Values from experiment

Researchers measured PbBi5FeTi4O18 (orthorhombic) and found that its unit cell is a = 5.45 Å, b = 5.46 Å, c = 50.11 Å.
When CuEr5Pb3Se11 (orthorhombic) is measured, the unit cell is c = 38.092 Å.
When Ni13P3Sn8 (T4, Ni13P3Sn8 type, triclinic) is measured, the unit cell is b = 21.367 Å.
When BaGa2Sb2 (orthorhombic) is measured, the unit cell is a = 25.454 Å, b = 4.442 Å, c = 10.273 Å.
Researchers measured AcF3 (LaF3 type) and found that its unit cell is c = 7.53 Å.
When W3O (cP8) is measured, the unit cell is a = 5.04 Å.
Researchers measured FeGe (P6/mmm, hexagonal) and found that its unit cell is c = 4.055 Å.
When PbZr0.52Ti0.48O3 (monoclinic, 20 K) is measured, the unit cell is a = 5.722 Å, b = 5.71 Å, c = 4.137 Å.
Researchers measured DyP (Fm-3m, NaCl type, 298 K) and found that its unit cell is a = 5.65 Å.
Researchers measured Na2Mg4Cr2Si6O20 (krinovite, triclinic, natural mineral, triclinic cell) and found that its unit cell is a = 10.22 Å, b = 10.67 Å, c = 8.8 Å.
Researchers measured Si (XRD internal standard) and found that its unit cell is a = 5.431 Å.
When CsNiF3 (P63/mmc, 6H) is measured, the unit cell is a = 6.05 Å, c = 14.55 Å.
Researchers measured GdCo4.5Cu0.5 and found that its unit cell is a = 4.99 Å, c = 3.99 Å.
Researchers measured CeB6 (cubic) and found that its unit cell is a = 4.141 Å.
Researchers measured LiNi0.5Co0.2Mn0.3O2 (powder, layered, hexagonal, 0.6% Ni in Li layer) and found that its unit cell is a = 2.871 Å, c = 14.243 Å.
Researchers measured Ag2CdSnSe4 (orthorhombic) and found that its unit cell is b = 7.317 Å.